## U0.59Zr0.41 (polycrystal, for U, 1173 to 1338 K)
Lab-measured results
activation energy of diffusion: 245 kJ/mol

## Fe (γ, for Se, 1389 to 1601 K)
Lab-measured results
activation energy of diffusion: 233 kJ/mol

## Eu (bcc, for Eu, 771 to 1074 K)
Lab-measured results
activation energy of diffusion: 144 kJ/mol

## Cd (for Ag, 453 to 573 K)
Lab-measured results
activation energy of diffusion: 106 kJ/mol

## Fe3O4 (magnetite, approximate, linear Arrhenius portion after 16% gas release, for He)
Lab-measured results
activation energy of diffusion: 218 kJ/mol

## Au (for Sn, 973 to 1273 K)
Lab-measured results
activation energy of diffusion: 143 kJ/mol

## Al (interdiffusion, extrapolated to 0 at.% Zn, for Zn, 723 to 881 K)
Lab-measured results
activation energy of diffusion: 124 kJ/mol

## Ti (Im-3m, β, for Ti, 1228 to 1784 K)
Lab-measured results
activation energy of diffusion: 131 kJ/mol

## Li (bcc, monovacancy term of two-exponential fit, for Li)
Lab-measured results
activation energy of diffusion: 50 kJ/mol

## Ti (β (bcc), single straight line through curved Arrhenius plot, for Ti)
Lab-measured results
activation energy of diffusion: 152 kJ/mol

## Mo0.1U0.9 (polycrystal, for U, 1073 to 1313 K)
Lab-measured results
activation energy of diffusion: 138 kJ/mol

## Ni (for C)
Lab-measured results
activation energy of diffusion: 149 kJ/mol

## Zr0.9363Fe0.0637 (polycrystal, for Zr, 1276 to 1513 K)
Lab-measured results
activation energy of diffusion: 155 kJ/mol

## Fe (γ, interstitial diffusion, for N)
Lab-measured results
activation energy of diffusion: 146 kJ/mol

## Si (chemical diffusion, for Li, 1073 to 1623 K)
Lab-measured results
activation energy of diffusion: 63 kJ/mol

## Zr (Im-3m, polycrystal, β, for V, 1473 to 1673 K)
Lab-measured results
activation energy of diffusion: 240 kJ/mol

## Si (Fd-3m, diamond, for Si)
Lab-measured results
activation energy of diffusion: 455 kJ/mol

## Cr0.110Fe0.554Ni0.336 (polycrystal, for Fe, 1286 to 1536 K)
Lab-measured results
activation energy of diffusion: 295 kJ/mol

## Ag0.97Ge0.03 (for Ag, 973 to 1123 K)
Lab-measured results
activation energy of diffusion: 190 kJ/mol

## Al0.97Mg0.03 (interdiffusion, for Mg, 690 to 818 K)
Lab-measured results
activation energy of diffusion: 122 kJ/mol

## Pr (for Ag, 880 to 1040 K)
Lab-measured results
activation energy of diffusion: 106 kJ/mol

## Zn (polycrystal, lattice self-diffusion, anisotropy about 10% between directions, for Zn)
Lab-measured results
activation energy of diffusion: 96 kJ/mol

## Mn0.01Zr0.99 (polycrystal, for Mn, 1173 to 1473 K)
Lab-measured results
activation energy of diffusion: 126 kJ/mol

## Hf (β, for O, 2088 to 2403 K)
Lab-measured results
activation energy of diffusion: 171 kJ/mol